Reported measurements

FeAsSe (arsenopyrite type, 298 K) was studied experimentally, and its unit cell equals b = 5.871 Å.
LaVO3 (cubic perovskite, doubled cell) was studied experimentally, and its unit cell equals a = 7.842 Å.